## Fe2O3 (α, component of multiphase laser-deposited sample, for Fe, 298 K)
Measured results
hyperfine field: 52 T

## Y2Fe14B (8j1 site, for Fe, 298 K)
Measured results
hyperfine field: 26 T